Experimental results

[experimental] InP (F-43m, zincblende, 298 K): electron affinity = 4.5 eV
[experimental] Si (bulk): electron affinity = 4.05 eV
[experimental] SnO2 (film, 20% Mg-doped, spin-coated): electron affinity = 4.9 eV
[experimental] Al2O3 (amorphous, film, anodic oxide film): electron affinity = 0.8 eV
[experimental] CuInSe2 (I-42d, chalcopyrite): electron affinity = 4.15 eV
[experimental] MgO (ionisation energy minus literature band gap, 373 K): electron affinity = 1.17 eV
[experimental] HgTe: electron affinity = 5.5 eV
[experimental] Na2KSb (film, p-type photocathode layer): electron affinity = 1 eV
[experimental] Na2KSb (film, activated with trace caesium, approximate): electron affinity = 0.55 eV
[experimental] Ag2S: electron affinity = 3.66 eV
[experimental] ZnO (film, n-type, measured in air): electron affinity = 4.58 eV
[experimental] GaAs ((110) face, cleaved surface): electron affinity = 4.05 eV